Measurements on V2O3 (273 K) yield an elastic constant C14 of 17 GPa.
Measurements on LiNbO3 (299 K) yield an elastic constant C14 of 7.88 GPa.
Measurements on SiO2 (quartz, trigonal, 298 K) yield an elastic constant C14 of -18.04 GPa.
By experiment, one obtains for Te (293 K) an elastic constant C14 of 13.7 GPa.
Measurements on Ba3B6O12 (β, 298 K) yield an elastic constant C14 of 12.3 GPa.
Measurements on LiTaO3 (trigonal, 298 K) yield an elastic constant C14 of -11 GPa.
By experiment, one obtains for Te (trigonal, 298 K) an elastic constant C14 of 13.1 GPa.
Measurements on SiO2 (α-quartz) yield an elastic constant C14 of 17.8 GPa.
By experiment, one obtains for NaAlSi3O8 (low albite, triclinic; x2 parallel to b, x1 perpendicular to b and c) an elastic constant C14 of 5.1 GPa.
Measurements on SiO2 (quartz) yield an elastic constant C14 of 18 GPa.
By experiment, one obtains for LiNbO3 an elastic constant C14 of 9 GPa.